Experiment gives C (monolayer, graphene, epitaxial layer periodically bonded to SiC substrate, grown at 1360 C; not free-standing graphene, angle-resolved photoemission) a band gap of 0.5 eV.